Measured properties

Experiments find that TbFeAl has a Curie temperature of 185 K.
Experiment gives TbAl2 a Curie temperature of 105 K.
Experiments find that La0.7Ca0.3Mn0.99Cu0.01O3 has a Curie temperature of 248 K.
Experiments find that Er (P63/mmc, cph, to conical ferromagnetic state) has a Curie temperature of 20 K.